Values from experiment

Experiment gives Ge (rounded to nearest 10 C) a melting point of 940 °C. Experiment gives Ca2Nb2O7 a melting point of 1570 °C. Experiment gives TaC (fcc) a melting point of 3880 °C. Experiment gives K2Cr2O7 (monoclinic) a melting point of 398 °C. Experiment gives CuTlTe2 a melting point of 375 °C. Experiment gives Dy2SiO5 a melting point of 1930 °C. Experiment gives Rh4Si5 (incongruent (peritectic)) a melting point of 1030 °C. Experiment gives SF6 (under pressure, sublimes at 1 atm) a melting point of -51 °C. Experiments find that LiNO3 (trigonal) has a melting point of 261 °C. Experiments find that AsF5 has a melting point of -80 °C. Experiment gives LaGe2 a melting point of 1380 °C. Experiments find that Al2Se3 (B4 type) has a melting point of 950 °C. Experiments find that CaBr2(H2O)3 has a melting point of 80 °C. Experiment gives Mg2Ge a melting point of 1120 °C. Experiment gives YCrO3 a melting point of 2300 °C. Experiments find that NiAl2O4 (spinel) has a melting point of 2020 °C.